Values from experiment

Q: What hole mobility has been measured for ZnO (film, 5.2e+16 carriers per cm³, p-type, Na-doped, on r-plane sapphire)?
A: 1.41 cm²/(V s).

Q: What hole mobility has been measured for Ge (Fd-3m, cubic, light holes, 300 K)?
A: 14000 cm²/(V s).

Q: What hole mobility has been measured for Sb2Te3 (film, 2.5e+19 carriers per cm³, 28 nm thick film, 15.3 nm grains, Hall, 298 K)?
A: 107 cm²/(V s).

Task: give the experimental result for InP (Zn-implanted p-type layer, annealed 750 C, sheet hole concentration 2.3e13 cm-2, Hall).
Answer: hole mobility 71 cm²/(V s)